[measured] MnAs (approximate, 0 K): saturation magnetisation = 1.1 T
[measured] PbFe12O19 (M-type hexagonal ferrite, 293 K): saturation magnetisation = 0.402 T
[measured] Y2Fe17 (P63/mmc, Th2Ni17 type): saturation magnetisation = 0.603 T
[measured] Co (P63/mmc, hcp, 4.2 K): saturation magnetisation = 1.834 T